Experiments find that Tl2SeO4 (Pnma, at 589 nm, orthorhombic, middle principal value) has a refractive index of 1.9592.
Experiments find that PbSe (at 3875 nm) has a refractive index of 4.98.
Experiments find that MoSi2 (I4/mmm, at 400 nm, C11b, in the basal plane) has a refractive index of 3.684.
Experiment gives K2NaFe(CN)6 (at 589 nm, middle principal value) a refractive index of 1.581.
Experiment gives ZnO (at 1600 nm, in the basal plane, 298 K) a refractive index of 1.9257.
Experiment gives Ca(VO)(Si4O10)(H2O)4 (Pnma, at 589 nm, cavansite, least principal value) a refractive index of 1.542.
Experiments find that K2Pt(NO2)2Br4 (isomer with NO2 trans to NO2, greatest principal value) has a refractive index of 1.968.
Experiment gives NH4H2PO4 (green light, in the basal plane) a refractive index of 1.525.
Experiment gives Lu2O3 (at 589 nm, B-type) a refractive index of 1.99.
Experiments find that CaTiSiO5 (at 671 nm, titanite, middle principal value) has a refractive index of 1.9123.
Experiment gives CaF2 (Fm-3m, fluorite) a refractive index of 1.4.
Experiment gives GaAs (approximate) a refractive index of 3.35.
Experiment gives YPO4 (I41/amd) a refractive index of 1.72.
Experiments find that Ta (at 590 nm) has a refractive index of 2.1.
Experiment gives BaF2 (film, evaporated film, approximate value) a refractive index of 1.48.
Experiments find that Cu2(AsO4)(OH) (Pnnm, at 589 nm, olivenite, natural sample, least principal value) has a refractive index of 1.772.
Experiment gives LiAlSi2O6 (at 589 nm, β-spodumene, tetragonal, along c) a refractive index of 1.522.
Experiments find that Au (film, at 10000 nm) has a refractive index of 7.41.
Experiment gives Cu (at 1300 nm, 298 K) a refractive index of 0.51.
Experiment gives CaMg0.7Fe0.3(SiO3)2 (at 589 nm, salite (monoclinic pyroxene), least principal value) a refractive index of 1.685.
Experiments find that SiO2 (tridymite, high-temperature polymorph) has a refractive index of 1.47.
Experiments find that GaP (F-43m, zincblende, 298 K) has a refractive index of 3.45.
Experiments find that Ca4Al2O6(NO3)2(H2O)10 (at 589 nm, hexagonal, along c) has a refractive index of 1.532.
Experiments find that Ca2PO4OH(H2O)2 (at 589 nm, isoclasite, middle principal value) has a refractive index of 1.568.